Experimental results

formula	activation energy of diffusion (experimental) [kJ/mol]
Tl (P63/mmc, α, for Tl, along c, 420 to 500 K)	96
Fe (fcc, for Fe)	268
MgO (tracer, crushed grains, pO2 150 torr, for O, 1573 to 2023 K)	261
Zn (for Zn, in the basal plane)	101.7
Ta (for Ta)	413.2
CaMgSi2O6 (diopside, 85Sr tracer, for Sr, along c, 1373 to 1573 K)	405
Cu2O (for Cu)	151
K (polycrystal, for Au, 279 to 326 K)	13.52
Ca (polycrystal, for Ca, 773 to 1073 K)	161.2
Zn0.986Ag0.014 (for Zn, in the basal plane, 593 to 688 K)	96.8
ZrSiO4 (I41/amd, zircon, diffusion of water, for H2O)	210
Ag (for Au, 929 to 1178 K)	194.3
U (gamma, for Co, 1056 to 1262 K)	52.7
Nb (polycrystal, for Mo, 1973 to 2298 K)	350.4
UO2 (for Pu, 1473 to 1773 K)	407.4
V (Im-3m, bcc, for N)	148
Ni10Fe40Al50 (Pm-3m, B2, for Ni)	271
Mo (for S, 2493 to 2743 K)	422.9
TiH1.98 (δ, for H, 260 to 600 K)	49
Fe0.34Co0.66 (for Co, 903 to 1153 K)	190.9
Ta (for O, 873 to 1873 K)	99.2
Fe2O3 (for Fe, 1223 to 1323 K)	419.5
CeO1.92 (Fm-3m, fluorite, for O)	50
Fe0.9912Mo0.0088 (polycrystal, paramagnetic, for Fe, 953 to 1173 K)	257.1
Zr (α, for H, 330 to 970 K)	56.9
FeO (for Fe, 873 to 1183 K)	105
Fe0.8Ni0.2 (polycrystal, for Fe, 1073 to 1573 K)	314
Se (hexagonal, for Se, along c, 425 to 488 K)	115.8
Ni (for H)	40
CaF2 (Fm-3m, fluorite, 4He, natural mineral, for He)	128
NaCl (for Na, 550 to 820 K)	81.2
Fe (Im-3m, α, non-magnetic (paramagnetic) α-iron, for Mo)	240